Reported measurements

| composition | elastic constant C23 [GPa], measured |
|---|---|
| Mg0.8Fe0.2SiO3 (orthorhombic pyroxene, 298 K) | 49.1 |
| Mg2SiO4 (forsterite) | 71 |
| NiSO4(H2O)7 (orthorhombic, 298 K) | 20.1 |
| CaSO4 (orthorhombic, 298 K) | 31.73 |
| Fe2SiO4 (fayalite (olivine), 298 K) | 92 |
| Co2SiO4 (700 K) | 97.8 |